Reported measurements

As measured, CaO (298 K) is found to have a density of 3.34 g/cm³.
Cu2SnS3 (monoclinic) was studied experimentally, and its density equals 4.708 g/cm³.
As measured, Mg2Si (solid at melting point, 1375 K) is found to have a density of 1.84 g/cm³.
As measured, Ni0.7Zn0.3Fe2O4 (Fd-3m, ceramic, spinel, X-ray density, spinel phase in composite sintered at 1180 C) is found to have a density of 5.367 g/cm³.
N2 (solid) was studied experimentally, and its density equals 1.026 g/cm³.
Fe0.937Si0.063 was studied experimentally, and its density equals 7.67 g/cm³.
As measured, ZnAl2S4 (Fd-3m, spinel, experimental density) is found to have a density of 3.3 g/cm³.
Mn4B was studied experimentally, and its density equals 6.865 g/cm³.